Reported measurements

compound	density (lab-measured) [g/cm³]
Pb5(CrO4)2(PO4)2(H2O) (P21/m, embreyite, calculated from unit cell)	6.41
ZnTiO3 (298 K)	5.12
In (given as specific gravity)	7.3
Al2SiO5 (kyanite, specific gravity)	3.62
Si3N4 (ceramic, hot-pressed, Si3N4 > 95%)	3.2
MgBr2(H2O)6 (monoclinic, 298 K)	2
LiZnSb (P63mc, GaGeLi type)	5.222
SiO2 (low cristobalite, theoretical density)	2.32